composition, source, saturation moment per atom [μB]
Fe0.67Co0.33, experimental, 2.5
"Fe (bulk, saturation value)", experimental, 2.2
Ba5Co2Ti3Fe12O31 (18H), experimental, 0.18
"Tb6Mn23 (in applied field of 21 kOe, 4.2 K)", experimental, 1.7
"GdCo12B6 (R-3m, at 2 T, 4 K)", experimental, 0.072
"Mg1.5FeV0.5O4 (Fd-3m, spinel, slowly cooled)", experimental, 0.069
"MgRh1.25Fe0.75O4 (Fd-3m, polycrystal, spinel)", experimental, 0.1
"Y3Ni0.40Fe4.20Si0.40O12 (Ia-3d, garnet, extrapolated to infinite field and 0 K, 0 K)", experimental, 0.2